## Cu2AgPbBi5S10 (cupropavonite)
Lab-measured results
monoclinic angle β: 93.5 °

## BiMnO3 (ceramic, monoclinic perovskite)
Lab-measured results
monoclinic angle β: 110.6 °

## MgGa2S4 (MgGa2S4 type, monoclinic (mC84))
Lab-measured results
monoclinic angle β: 108.8 °

## Cs(UO2)(HSeO3)(SeO3) (P21/c setting)
Lab-measured results
monoclinic angle β: 101.09 °

## Cu(SeO2OH)2
Lab-measured results
monoclinic angle β: 93.28 °

## K3PCr4O16
Lab-measured results
monoclinic angle β: 106.13 °

## Na0.33V2O5 (β)
Lab-measured results
monoclinic angle β: 109.57 °

## K4Zr3Te17 (153 K)
Lab-measured results
monoclinic angle β: 115.01 °

## MoF5 (MoF5 type)
Lab-measured results
monoclinic angle β: 94.4 °

## Mg0.76Mn1.24BO4 (warwickite, monoclinic distorted)
Lab-measured results
monoclinic angle β: 85.65 °

## Nb26W4O77
Lab-measured results
monoclinic angle β: 92.3 °

## ErNi7.9B2 (298 K)
Lab-measured results
monoclinic angle β: 117.76 °